Reported measurements

Researchers measured Na2SiO3(H2O)8 and found that its density is 1.672 g/cm³.